According to lab measurements, NbSi2 has a density of 5.6 g/cm³. In the laboratory, WO3 (rhombic) shows a density of 7.2 g/cm³.